Reported measurements

Experiment gives CuIn0.947Ga0.053S2 (I-42d, film, chalcopyrite, electrodeposited, annealed, Ga fraction from EDX, In2O3 also present) a unit cell of a = 5.507 Å, c = 11.07 Å.
Experiment gives Am (fcc) a unit cell of a = 4.89 Å.
Experiment gives Ba5Nb4O15 (Ba5Ta4O15 type) a unit cell of a = 5.79 Å, c = 11.75 Å.
Experiments find that Ba8Al8Si38 (Pm-3n, type I clathrate) has a unit cell of a = 10.489 Å.
Experiment gives LuBe13 (Fm-3c, NaZn13 type) a unit cell of a = 10.177 Å.
Experiments find that GaSn4 (P6/mmm, HgSn6 type, metastable) has a unit cell of a = 3.143 Å, c = 2.922 Å.
Experiment gives SiO2 (α-tridymite, orthorhombic) a unit cell of a = 9.88 Å, b = 17.1 Å, c = 16.3 Å.
Experiments find that Ta6Co16Ge7 (Fm-3m, Mg6Cu16Si7 type) has a unit cell of a = 11.42 Å.